Laboratory data

compound	Néel temperature (lab-measured) [K]
FeGe (hexagonal)	400
YBa2Cu3O6.38	150
Tb0.65Ho0.35	196
TmTe (Fm-3m, NaCl type, type II antiferromagnetic order)	0.5
GdMo6Se8 (Chevrel phase)	0.8
Tb (upper limit of helical phase)	230
RbCoF3 (perovskite)	100
Tb (α, hcp, paramagnetic to antiferromagnetic; ferromagnetic below 220.15 K)	229.15
HoAs	6
CaFe2As2 (Fe sublattice, undoped)	173
SmNi2B2C (approximate magnetic ordering temperature)	10
Nd (ordinary sites)	8
Er0.9Tb0.1 (basal-plane helix orders first)	97
(Fe0.59Rh0.41)2O3 (R-3c, corundum)	628
MnCO3 (R-3c, calcite, approximate)	32
EuFe2As2 (ThCr2Si2 type, Fe-sublattice magnetic/structural transition, not Eu order; residual resistivity ratio 7)	190
EuFeO3 (orthorhombic distorted perovskite, canted antiferromagnet, printed as Curie temperature)	663
YbPd (CsCl-type at room temperature, structurally distorted below 125 K)	1.9
Cu3Bi(SeO3)2O2Cl (Pmmn, francisite)	24
MoF3	172
Er2Mn2O7 (P2/m, polycrystal, monoclinic, zero field)	1.93
K2FeCl5(H2O)	14.06
Ho (to basal-plane helical antiferromagnet, zero field)	135
Sr2IrO4 (layered perovskite)	240